Values from experiment

Experiment gives Cu2ZnGeS4 (Pmn21, wurtz-stannite, indirect, E parallel to b, extrapolated to 0 K, polarised optical absorption, 0 K) a band gap of 2.14 eV.
Experiment gives BaTiO3 (ceramic, 298 K) a band gap of 3.05 eV.
Experiments find that GaP (S- and Si-doped sample, about 1e18 cm-3, 1.6 K) has a band gap of 2.35 eV.
Experiments find that B (R-3m, β-rhombohedral, indirect interband, 10B enriched, extrapolated to 0 K, 0 K) has a band gap of 1.45 eV.
Experiment gives CuSbS2 (film, direct, solvothermally prepared) a band gap of 1.38 eV.
Experiments find that AlP (indirect, to X, 300 K) has a band gap of 2.48 eV.
Experiment gives InP (zincblende, direct, 300 K) a band gap of 1.35 eV.
Experiment gives Si (amorphous, film, solar-cell layer, probably hydrogenated) a band gap of 1.76 eV.